Experiments find that TaSi2 (298 K) has a resistivity of 46 μΩ cm.
Experiment gives Mo (polycrystal, 1473.2 K) a resistivity of 37 μΩ cm.
Experiment gives Pt0.779Rh0.221 (87 Pt-13 Rh by weight, 273 K) a resistivity of 19 μΩ cm.
Experiment gives NbC (298 K) a resistivity of 43 μΩ cm.
Experiments find that Pd (293 K) has a resistivity of 10 μΩ cm.
Experiment gives Os (hcp) a resistivity of 8.1 μΩ cm.
Experiments find that Fe (Im-3m, polycrystal, bcc, high-purity vacuum-melted iron, 477 K) has a resistivity of 22 μΩ cm.
Experiments find that Ni (99.95% pure including Co, 298 K) has a resistivity of 6.8 μΩ cm.